The valence and conduction bands of LaGaO3 are separated by approximately 4.4 eV.

The band gap in Ga2Te3 amounts to approximately 1.1 eV.

GaSb ($E_g$ = 0.7 eV) is a semiconductor.

CuAlGaO4 is characterized by a band gap of 1.87 eV.